Reported measurements

As measured, Na(Li1.5Al1.5)Al6(Si6O18)(BO3)3(OH)4 (elbaite, mean of 22 tests, natural mineral) is found to have a microindentation hardness of 1240 kgf/mm².
Bi0.466Sb0.534 (polycrystal, 10 g load, homogeneous grains, melt cooled at 10000 deg/min, 298 K) was studied experimentally, and its microindentation hardness equals 104 kgf/mm².